formula	density (experimental) [g/cm³]
UN	14
WS2	7.4